Experimental results

Experiments find that B (polycrystal, thermal gap from intrinsic conduction, resistivity vs temperature) has a band gap of 1.39 eV.
Experiment gives GaN (cubic, direct, 300 K) a band gap of 3.2 eV.
Experiments find that InN (approximate, 2002 measurements) has a band gap of 0.7 eV.
Experiments find that MoSe2 (monolayer, 2H, direct, at K point) has a band gap of 2.18 eV.
Experiments find that CuI (γ, cubic) has a band gap of 3.1 eV.
Experiments find that AlN (direct, approximate) has a band gap of 6.1 eV.
Experiment gives InN (P63mc, wurtzite, approximate value, 300 K) a band gap of 0.6 eV.
Experiment gives Si (indirect, crystalline, approximate) a band gap of 1.1 eV.
Experiment gives Si (0 K) a band gap of 1.21 eV.
Experiments find that Nb6I11 (approximate value) has a band gap of 0.4 eV.
Experiments find that Ba6In2Ge2Te15 (monoclinic) has a band gap of 0.92 eV.
Experiment gives Si (amorphous, film, hydrogenated a-Si:H) a band gap of 1.7 eV.
Experiments find that CdS (P63mc, wurtzite, direct, 293 K) has a band gap of 2.48 eV.
Experiment gives TiO2 (Pbca, brookite) a band gap of 3.0 eV.
Experiment gives Ag2Se (β, orthorhombic, bulk) a band gap of 0.15 eV.
Experiments find that TiO2 (P42/mnm, rutile, approximate) has a band gap of 3.0 eV.
Experiments find that CuInSe2 (I-42d, chalcopyrite) has a band gap of 0.98 eV.
Experiment gives WS2 (n-type, approximate value) a band gap of 1.4 eV.
Experiment gives Ga0.49In0.51As (polycrystal, direct, n-type, extrapolated to 0 K, optical absorption, 0 K) a band gap of 0.8 eV.
Experiments find that BaTiO3 (approximate, n-type as-grown crystals) has a band gap of 3.0 eV.
Experiment gives Sb2S3 (approximate value) a band gap of 1.7 eV.
Experiment gives ZnO (P63mc, wurtzite, direct, low temperature, transmission and reflectivity) a band gap of 3.44 eV.
Experiments find that GaN (F-43m, zinc-blende, approximate value) has a band gap of 3.27 eV.
Experiments find that GaP (indirect, 0 K) has a band gap of 2.33 eV.